Experimental results

As measured, Na2S2 (β, Li2O2 type, hP8) is found to have a unit cell of a = 4.49 Å, c = 10.23 Å.